composition, source, electron affinity [eV]
"Ge (p-type, net acceptors 3e16 cm-3)", measured, 4.13
Hg0.7Cd0.3Te (77 K), measured, 4.65
CsI, measured, 0.1
Nb2O5, measured, 4.33
LiNbO3, measured, 1.5
"Li3Sb (hexagonal, n-type photocathode)", measured, 2.9
"InP (F-43m, zinc blende)", measured, 4.4
"InSb (F-43m, zincblende, 300 K)", measured, 4.6